By experiment, one obtains for Al2O3 (fibre) a density of 4 g/cm³.
Measurements on Cd (hcp) yield a density of 8.7 g/cm³.